FeF2 (P42/mnm, rutile type, 298 K) by measurement -> formation enthalpy -705.8 kJ/mol
KPF6 by measurement -> formation enthalpy -2350.6 kJ/mol
NH4HCO3 (298 K) by measurement -> formation enthalpy -849 kJ/mol
Ca2Mg5Si8O22(OH)2 (C2/m, tremolite, assessed for consistency with phase equilibria, 298 K) by measurement -> formation enthalpy -12306 kJ/mol
C (Fd-3m, diamond, from graphite, 298 K) by measurement -> formation enthalpy 1.88 kJ/mol
AgCl (chlorargyrite, 298.15 K) by measurement -> formation enthalpy -127.1 kJ/mol
S (monoclinic β, relative to rhombic sulphur) by measurement -> formation enthalpy 0.3 kJ/mol
BiOCl (P4/nmm, E0_1 type, 298 K) by measurement -> formation enthalpy -365.3 kJ/mol
Cr2N (298 K) by measurement -> formation enthalpy -114 kJ/mol
PtBr2 (298 K) by measurement -> formation enthalpy -82 kJ/mol
Pu2O3 (beta) by measurement -> formation enthalpy -1715.4 kJ/mol
CaCl2(H2O) by measurement -> formation enthalpy -1110 kJ/mol